Laboratory data

composition & method & transverse speed of sound [m/s] \\
\hline
Zn4Si2O7(OH)2(H2O) (hemimorphite, single observed shear mode, near a-c plane; along = direction cosines, along [-0.906,0.008,-0.423], 298 K) & experiment & 2990 \\
Au (polarised in (111) plane, along [111]) & experiment & 1110 \\